Measurements on DyPd2Sn (Fm-3m, L2_1 (Heusler), for Dy) yield an ordered moment of 6.7 μB.
Measurements on BiCoO3 (P4mm, powder, tetragonal perovskite, for Co, along c, 300 K) yield an ordered moment of 3.08 μB.
By experiment, one obtains for CeCoIn4.95Cd0.05 (approximate value, nominal about 1% Cd, for Ce) an ordered moment of 0.7 μB.
By experiment, one obtains for MnSn2 (for Mn) an ordered moment of 2.33 μB.
Measurements on NiO (bulk, for Ni) yield an ordered moment of 2 μB.
Measurements on ErBa2Cu3O6.64 (powder, for Er, along b) yield an ordered moment of 3.9 μB.
By experiment, one obtains for Co2MnSi (Fm-3m, L21, for Mn) an ordered moment of 3.6 μB.
Measurements on TmMnO3 (P63cm, hexagonal, for Mn, 4.2 K) yield an ordered moment of 3.8 μB.